Values from experiment

When HoBa2Cu3O6.8 (ceramic, for Ho) is measured, the effective paramagnetic moment is 10.2 μB.
When RbO2 (per O2- superoxide ion, for O) is measured, the effective paramagnetic moment is 1.89 μB.
When CrSO4(H2O)6 (high spin, for Cr, 300 K) is measured, the effective paramagnetic moment is 4.8 μB.
Researchers measured MnS2 (for Mn) and found that its effective paramagnetic moment is 6.3 μB.
When Sm2(SO4)3(H2O)8 (from room-temperature susceptibility, Curie law without Weiss constant, for Sm, 298 K) is measured, the effective paramagnetic moment is 1.53 μB.
When CrCl3 (for Cr, 290 to 690 K) is measured, the effective paramagnetic moment is 3.83 μB.
Researchers measured Nb50Ni45Fe5 (amorphous, at 10.4 kOe, not corrected for magnetic clusters, for Fe) and found that its effective paramagnetic moment is 1.69 μB.
When Cs2OsCl6 (for Os, 298 K) is measured, the effective paramagnetic moment is 1.47 μB.
When CrBr2(H2O)6 (for Cr, 324.8 K) is measured, the effective paramagnetic moment is 4.96 μB.
Researchers measured CuSO4(H2O)5 (independent of temperature, for Cu) and found that its effective paramagnetic moment is 1.95 μB.
When KMnF3 (powder, cubic perovskite, precipitated from aqueous solution, fit above 100 K, for Mn) is measured, the effective paramagnetic moment is 6.04 μB.
When Gd2(SO4)3(H2O)8 (for Gd) is measured, the effective paramagnetic moment is 7.8 μB.